Measured properties

Fe3Si (298 K) by measurement -> linear thermal expansion coefficient 14 10⁻⁶/K